Values from experiment

[lab-measured] Bi12SiO20: elastic constant C12 = 30.2 GPa